Values from experiment

## Si (Debye fit near T/theta = 0.3, calorimetric)
Experimental results
Debye temperature: 630 K

## Ba (calorimetric)
Experimental results
Debye temperature: 111 K

## Pt (high-T fit to heat capacity near half the Debye temperature, calorimetric)
Experimental results
Debye temperature: 225 K

## V3Sn (A-15)
Experimental results
Debye temperature: 360 K

## Bi (Debye fit near T/theta = 0.3, calorimetric)
Experimental results
Debye temperature: 120 K

## NH4Cl (CsCl type, elastic)
Experimental results
Debye temperature: 270 K

## HfNbReTiZr (bcc)
Experimental results
Debye temperature: 255 K

## KCl (from specific heat between 1/2 and 3/4 of the Debye temperature, calorimetric)
Experimental results
Debye temperature: 230 K

## Au (for T near half the Debye temperature, calorimetric)
Experimental results
Debye temperature: 180 K

## InSb (calorimetric)
Experimental results
Debye temperature: 206 K

## W (Im-3m, bcc, from specific heat between θ/2 and θ, calorimetric)
Experimental results
Debye temperature: 315 K

## ZnGeP2 (tetragonal)
Experimental results
Debye temperature: 428 K

## Pt (limit T to 0 K, calorimetric)
Experimental results
Debye temperature: 237 K

## Pb (Fm-3m, fcc, 298 K)
Experimental results
Debye temperature: 88 K

## Cu (low-temperature limit, calorimetric)
Experimental results
Debye temperature: 345.6 K

## Pb (limit at 0 K, calorimetric)
Experimental results
Debye temperature: 106.7 K